Reported measurements

Q: What density has been measured for Re2B5?
A: 13.56 g/cm³.

Q: What density has been measured for CaCrO4(H2O) (Pbca)?
A: 2.79 g/cm³.

Task: give the experimental result for Os (hcp, 293 K).
Answer: density 22.5 g/cm³

Q: What density has been measured for Mg(OH)2 (brucite)?
A: 2.362 g/cm³.

Task: give the experimental result for (NH4)4Mo8O26(H2O)4 (P-1, triclinic, X-ray density).
Answer: density 3.16 g/cm³

Task: give the experimental result for B (α (rhombohedral)).
Answer: density 2.46 g/cm³

Task: give the experimental result for CoS2 (Pa-3, pyrite type, X-ray density).
Answer: density 4.811 g/cm³

Task: give the experimental result for Tl0.5Pb1.75GeS4 (cubic, calculated from X-ray cell).
Answer: density 6.1747 g/cm³